CdS (P63mc, at 1150 nm, wurtzite, r13) was studied experimentally, and its Pockels coefficient equals 3.1 pm/V.

KNbO3 (at 632.8 nm, r23, unclamped, 298 K) was studied experimentally, and its Pockels coefficient equals 6 pm/V.

Bi12TiO20 (at 632.8 nm, r41, unclamped) was studied experimentally, and its Pockels coefficient equals 5.75 pm/V.

As measured, RbH2AsO4 (at 550 nm, r63, unclamped (DC voltage)) is found to have a Pockels coefficient of 14.8 pm/V.